Measured properties

By experiment, one obtains for Co(NH3)4(PO4)(H2O)3 a unit cell of a = 9.73 Å, b = 7.301 Å, c = 6.88 Å.
By experiment, one obtains for PbMg0.33Nb0.67O3 (perovskite, cubic or pseudocubic cell, 295 K) a unit cell of a = 4.041 Å.
By experiment, one obtains for Li2SO4 (Fm-3m, powder, high-temperature cubic, 908 K) a unit cell of a = 7.07 Å.
By experiment, one obtains for NiSO4(H2O)6 (retgersite, 298 K) a unit cell of a = 6.782 Å, c = 18.28 Å.
Measurements on Nd(OH)MoO4 yield a unit cell of a = 5.37 Å, b = 12.56 Å, c = 6.83 Å.
By experiment, one obtains for Na7K7Be14P14O56(H2O)20 (P321, powder, beryllophosphate-H (BPH)) a unit cell of a = 12.59 Å, c = 12.46 Å.
By experiment, one obtains for TaSe2 (6R) a unit cell of c = 37.826 Å.
Measurements on Na2SO4(H2O)10 yield a unit cell of a = 11.52 Å, b = 10.37 Å, c = 12.84 Å.
By experiment, one obtains for Mn3P (I-4, Cr3P type) a unit cell of a = 9.16 Å, c = 4.59 Å.
By experiment, one obtains for HoCoO3 (orthorhombic, Pbnm setting) a unit cell of a = 5.144 Å, b = 5.416 Å, c = 7.375 Å.
By experiment, one obtains for NiSb (P63/mmc, NiAs type) a unit cell of a = 3.948 Å, c = 5.15 Å.
Measurements on UOTe (tetragonal) yield a unit cell of a = 4.004 Å, c = 7.491 Å.
By experiment, one obtains for Mn6Ni16Ge7 (Fm-3m, Mg6Cu16Si7 type) a unit cell of a = 11.41 Å.
Measurements on Rb1.75Pt(CN)4(H2O)1.5 (monoclinic) yield a unit cell of a = 10.52 Å, b = 33.17 Å, c = 11.7 Å.
Measurements on Pb2P2S6 (monoclinic) yield a unit cell of b = 7.456 Å.
Measurements on Ag7GeS5Br (cubic) yield a unit cell of a = 10.651 Å.